Values from experiment

As measured, FeSe is found to have a bulk modulus of 31 GPa.
As measured, EuO (298 K) is found to have a bulk modulus of 110 GPa.
W (293 K) was studied experimentally, and its bulk modulus equals 290 GPa.
LiNbO3 (isothermal) was studied experimentally, and its bulk modulus equals 134 GPa.
As measured, EuO (Fm-3m, halite, isothermal, K' fixed at 4, 298 K) is found to have a bulk modulus of 97 GPa.
Si (Fd-3m, diamond, low-temperature limit) was studied experimentally, and its bulk modulus equals 100 GPa.
Si (cubic, 298 K) was studied experimentally, and its bulk modulus equals 98 GPa.
As measured, SiO2 (P42/mnm, stishovite (rutile structure), adiabatic, 298 K) is found to have a bulk modulus of 316 GPa.
As measured, Cd (isothermal, 160 K) is found to have a bulk modulus of 49 GPa.
Si was studied experimentally, and its bulk modulus equals 101 GPa.
As measured, BaS (powder, isothermal, pressure derivative assumed 5.5) is found to have a bulk modulus of 55 GPa.
Mg3.58Al0.84Si3.58O12 (garnet, isothermal, Birch-Murnaghan fit with K0' = 1.6, 298 K) was studied experimentally, and its bulk modulus equals 165 GPa.